Measurements on Pd (273 to 1073 K) yield a linear thermal expansion coefficient of 13.4 10⁻⁶/K.
By experiment, one obtains for Mo3Si (298 K) a linear thermal expansion coefficient of 4 10⁻⁶/K.
By experiment, one obtains for SiC (ceramic, sintered, 298 K) a linear thermal expansion coefficient of 2 10⁻⁶/K.
By experiment, one obtains for Si3N4 (ceramic, >99% pure, 298 to 673 K) a linear thermal expansion coefficient of 3.2 10⁻⁶/K.
By experiment, one obtains for BN (ceramic, α) a linear thermal expansion coefficient of 2.7 10⁻⁶/K.
By experiment, one obtains for Be (along c, 600 K) a linear thermal expansion coefficient of 14 10⁻⁶/K.
Measurements on Al2Fe (293 K) yield a linear thermal expansion coefficient of 11.2 10⁻⁶/K.
By experiment, one obtains for Lu (hexagonal) a linear thermal expansion coefficient of 9.9 10⁻⁶/K.
Measurements on AlNi3 (1000 K) yield a linear thermal expansion coefficient of 15.2 10⁻⁶/K.
Measurements on CaAl2SiO6 (pyroxene, along b, 298 to 1473 K) yield a linear thermal expansion coefficient of 12 10⁻⁶/K.
Measurements on Mg (P63/mmc, hcp, in the basal plane, 280 K) yield a linear thermal expansion coefficient of 24.7 10⁻⁶/K.
By experiment, one obtains for PuO2 (1273 K) a linear thermal expansion coefficient of 14.4 10⁻⁶/K.